Experimental results

[measured] Ag (heat of sublimation): cohesive energy = 2.9661 eV per atom
[measured] Xe (solid): cohesive energy = 0.17 eV per atom
[measured] KF (Fm-3m, NaCl type): cohesive energy = 3.81 eV per atom
[measured] TlBr: cohesive energy = 2.4 eV per atom
[measured] Pd (Fm-3m, fcc): cohesive energy = 3.91 eV per atom
[measured] Nb (298 K): cohesive energy = 7.5 eV per atom
[measured] Ce (P63/mmc, dhcp): cohesive energy = 4.3 eV per atom
[measured] Al (heat of vaporisation to atoms): cohesive energy = 3.41 eV per atom
[measured] S: cohesive energy = 2.86 eV per atom
[measured] F (solid, heat of atomization at 300 K or melting point, whichever lower): cohesive energy = 0.867 eV per atom
[measured] Fe (Im-3m, α (bcc), 298 K): cohesive energy = 4.13 eV per atom
[measured] RuS2: cohesive energy = 4.87 eV per atom
[measured] KI (Fm-3m, NaCl structure): cohesive energy = 2.71 eV per atom
[measured] VC (Fm-3m, NaCl-type): cohesive energy = 6.865 eV per atom
[measured] Li (heat of sublimation): cohesive energy = 1.6669 eV per atom
[measured] Sn (I41/amd, β (body-centered tetragonal)): cohesive energy = 3.1 eV per atom
[measured] Ca (fcc): cohesive energy = 1.82 eV per atom
[measured] PtBr4: cohesive energy = 2.43 eV per atom
[measured] Pt (heat of sublimation): cohesive energy = 5.95 eV per atom
[measured] I (enthalpy of atomization): cohesive energy = 1.11 eV per atom
[measured] Ti: cohesive energy = 4.85 eV per atom
[measured] PbBr2: cohesive energy = 2.4 eV per atom
[measured] Os (0 K): cohesive energy = 8.17 eV per atom
[measured] Ag (0 K): cohesive energy = 2.95 eV per atom
[measured] Os (298 K): cohesive energy = 8.1 eV per atom
[measured] Hf (P63/mmc, α (hcp)): cohesive energy = 6.44 eV per atom
[measured] V: cohesive energy = 5.31 eV per atom
[measured] Re (heat of sublimation at 298 K, 298 K): cohesive energy = 8.07 eV per atom
[measured] W (heat of sublimation at 300 K, 300 K): cohesive energy = 8.8 eV per atom
[measured] Sb2O5: cohesive energy = 4.2 eV per atom
[measured] ZnO (printed per chemical bond, four bonds per atom pair): cohesive energy = 3.78 eV per atom
[measured] WCl3: cohesive energy = 4.08 eV per atom